Reported measurements

compound, source, Debye temperature [K]
"LiBr (Fm-3m, rocksalt, low-temperature limit, calorimetric)", measured, 274